Measured properties

compound	thermal conductivity (experimental) [W/(cm K)]
CaSnO3 (specimen density 5.08 g/cm3, 0.57% water absorption, second run, 317.9 K)	0.03
KCl (298 K)	0.071
BN (ceramic)	0.57
Cu (polycrystal, annealed, oxygen-free high-conductivity copper)	3.9
Ge (Fd-3m, diamond, 800 K)	0.19
GaAs (polycrystal, 700 K)	0.12
Mg (purity at least 99.9%, 3 K)	3.9
Al2O3 (polycrystal, 500 K)	0.2
MgSnO3 (bulk density 5.18 g/cm3, water absorption 0.26%, 317.3 K)	0.076
GaAs (F-43m, zincblende, lattice part, 298 K)	0.55
ZrC0.90 (ceramic, sintered, carbon-deficient, 298.2 K)	0.12
SiC (73 K)	50
PbZrO3 (ceramic, 74.5% dense, measured in vacuum, 345.2 K)	0.014
CuAlTe2 (I-42d, chalcopyrite)	0.033
ZnFe2O4 (ceramic, sintered at 1300 C, 95 K)	0.04
C (Fd-3m, diamond, Type I, 200 K)	14